composition & method & monoclinic angle β [°] \\
\hline
NaSbF4 & experiment & 94 \\
Se4.7S3.3 (α-selenium type) & experiment & 91 \\
Hg4SiSe6 (monoclinic) & experiment & 110 \\
Ag3AsS3 (xanthoconite) & experiment & 110 \\
UIr (PbBi type, monoclinic) & experiment & 99 \\
Pb5(AsO4)3Cl (clinomimetite, monoclinic) & experiment & 120 \\
Be2AsO4(OH)(H2O)4 (bearsite) & experiment & 98 \\
Rb8Th(MoO4)6 (monoclinic) & experiment & 116 \\
InPO4(H2O)2 (β, monoclinic) & experiment & 91 \\
HgCrO4(H2O)0.5 (monoclinic) & experiment & 121 \\
Nd0.044Y0.956Ca4O(BO3)3 & experiment & 101 \\
Cd2UO5 & experiment & 111 \\
Zr0.91Ce0.09O2 (polycrystal, monoclinic, nominal composition, coexisting with tetragonal phase, 298 K) & experiment & 99 \\
ZnP2 (black monoclinic, mP24) & experiment & 102 \\
Fe2TiO5 (monoclinic pseudobrookite, monoclinic C2 cell) & experiment & 116 \\
Ni5.33Ta0.67B2O10 & experiment & 102 \\
Na2Fe6Al(PO4)6 (ferrobobfergusonite) & experiment & 97 \\
Pr2(SO4)3(H2O)8 & experiment & 102 \\
RhBi2 (β, metastable phase) & experiment & 92 \\
K2Mg(SO4)2(H2O)6 (picromerite) & experiment & 105 \\
Zn2P2O7 (β) & experiment & 105 \\
IF5 & experiment & 93 \\
KPO3 (T) & experiment & 102 \\
Al(UO2)3O(PO4)2(OH)(H2O)7 (upalite, monoclinic) & experiment & 112 \\